- Gd2Fe14B (paramagnetic, above Curie temperature, along c): linear thermal expansion coefficient (experimental) 12.5 10⁻⁶/K
- V (at STP): linear thermal expansion coefficient (experimental) 8 10⁻⁶/K
- Bi (approximate, in the basal plane, 298 K): linear thermal expansion coefficient (experimental) 12 10⁻⁶/K
- LiF (Fm-3m, NaCl structure, 100 K): linear thermal expansion coefficient (experimental) 11.5 10⁻⁶/K
- SiO2 (amorphous, silica glass): linear thermal expansion coefficient (experimental) 0.55 10⁻⁶/K
- TaB2 (hexagonal): linear thermal expansion coefficient (experimental) 8.2 10⁻⁶/K
- Ca12Mg6Fe2Al2Si24O72 (augite, natural mineral, along b, 298 K): linear thermal expansion coefficient (experimental) 13.71 10⁻⁶/K
- Al2O3 (R-3c, α, along c): linear thermal expansion coefficient (experimental) 8.1 10⁻⁶/K
- Na3Zr2Si2PO12 (NaSICON, along c, 298 to 1263 K): linear thermal expansion coefficient (experimental) 12.86 10⁻⁶/K
- LiF (1073 K): linear thermal expansion coefficient (experimental) 73.5 10⁻⁶/K
- Si3N4 (ceramic, tool ceramic): linear thermal expansion coefficient (experimental) 3.3 10⁻⁶/K
- Nb (bcc, 298 K): linear thermal expansion coefficient (experimental) 7.3 10⁻⁶/K